| composition | melting point [°C], measured |
|---|---|
| TiC (approximate, substoichiometric, at 16.5 wt% C) | 3080 |
| LiAsO3 (C2/c) | 745 |
| NaClO3 | 262 |
| PBr4PBr4F2 (ionic, PBr4+ PBr4F2-) | 87 |